What is the band gap of B₆P? It is approximately 3.3 eV.

UB₁₂ has a band gap of 0 eV. It is a metal.